Laboratory data

AlN (second group's measurement, ±0.1 eV, optical absorption, 298 K) was studied experimentally, and its band gap equals 6.2 eV.